By experiment, one obtains for Si (Fd-3m, diamond, single-crystal shear constant C', not a polycrystal average) a shear modulus of 52 GPa.
Measurements on GeO2 (P42/mnm, tetragonal, isotropic average) yield a shear modulus of 150 GPa.
Measurements on Au (torsion modulus, rod axis along given direction, along [100]) yield a shear modulus of 40.21 GPa.
By experiment, one obtains for ZnS (F-43m, zincblende) a shear modulus of 31.2 GPa.